Reported measurements

composition	standard entropy (measured) [J/(mol K)]
HgI2 (P42/nmc, red tetragonal, 298.15 K)	181.3
NaAl3Si3O10(OH)2 (paragonite, 298 K)	272.2
CuO (298 K)	43.51
NiS (β (rhombohedral), 298 K)	52.992
ZnTe (cubic)	83
CrBr3 (298.15 K)	159.7
TiCl3 (298 K)	140
Tl (298 K)	64
BaI2 (298 K)	165.1
PbO (298 K)	70.7
PbO (red, 298 K)	67.84
ZnS (hexagonal, 298.15 K)	57.7
C (graphite, 298 K)	5.71
SiC (cubic, 298 K)	16.6
AgTl3Te2 (298 K)	355.3
Na2SO4(H2O)10 (298 K)	593.2
HfCl4 (298 K)	191
CdSiAs2	150.8
CdO (298 K)	55
MoSi2	67.8
CaZn (δ, 298 K)	66.6
CaCO3 (R-3c, calcite, assessed for consistency with phase equilibria, 298 K)	91.725
KI (298.15 K)	106.39
LaOCl (298 K)	82.843